## Si (n-type Si, with IrSi)
Measured results
Schottky barrier for electrons: 0.95 eV

## WSe2 (extracted with tunnelling model assuming 1.3 eV gap, with Ni)
Measured results
Schottky barrier for electrons: 0.54 eV

## ZnSe (n-type; average where reported values spread, with Sb, 300 K)
Measured results
Schottky barrier for electrons: 1.34 eV

## Si (n-type, with Al, 300 K)
Measured results
Schottky barrier for electrons: 0.68 eV

## TiO2 (P42/mnm, rutile, n-type, in air, with Rh)
Measured results
Schottky barrier for electrons: 0.6 eV

## GaAs (n-type, oxidised surface, interfacial oxide layer present, with Au)
Measured results
Schottky barrier for electrons: 1.03 eV

## Si (n-type, with Mg)
Measured results
Schottky barrier for electrons: 0.4 eV

## Si (n-type, with Mo)
Measured results
Schottky barrier for electrons: 0.59 eV

## InP (n-type, Pd/Ti bilayer contact, with Ti)
Measured results
Schottky barrier for electrons: 0.73 eV

## Si (n-type, with Co)
Measured results
Schottky barrier for electrons: 0.7 eV

## Al0.27Ga0.73N (film, Ni/Au contact annealed at 350 C, on AlGaN/GaN heterostructure, with Ni, 298 to 398 K)
Measured results
Schottky barrier for electrons: 0.75 eV

## GaAs ((100) face, n-type, clean surface, with Cr)
Measured results
Schottky barrier for electrons: 0.77 eV

## Si ((111) face, n-type, vacuum-cleaved surface, with Cu)
Measured results
Schottky barrier for electrons: 0.79 eV

## Si (n-type, highest reported value, with Rh, 300 K)
Measured results
Schottky barrier for electrons: 0.72 eV

## Ta2O5 (film, in Pt/Ta2O5/HfO2-x/Ti memristor stack, with Pt)
Measured results
Schottky barrier for electrons: 0.7 eV

## GaN (film, n-type, with Pt)
Measured results
Schottky barrier for electrons: 1.08 eV

## GaAs (film, 1e+16 carriers per cm³, n-type, polycrystalline film, after 20 min anneal at 200 C, interface reacted, with Au)
Measured results
Schottky barrier for electrons: 0.79 eV

## Si ((110) face, epitaxial (110) silicide, tentatively 8-fold interface, with CoSi2)
Measured results
Schottky barrier for electrons: 0.7 eV

## Si ((111) face, type-B epitaxial NiSi2, with NiSi2)
Measured results
Schottky barrier for electrons: 0.78 eV

## Si ((111) face, n-type Si, with NiSi)
Measured results
Schottky barrier for electrons: 0.62 eV

## GaN (film, 3.3e+17 carriers per cm³, n-type, HVPE-grown epilayer, with Au)
Measured results
Schottky barrier for electrons: 1.09 eV

## Si ((001) face, laterally homogeneous, image-force corrected, with CrSi2)
Measured results
Schottky barrier for electrons: 0.67 eV

## Si (n-type, with Au)
Measured results
Schottky barrier for electrons: 0.75 eV

## SiC (n-type, CVD W, with W)
Measured results
Schottky barrier for electrons: 0.79 eV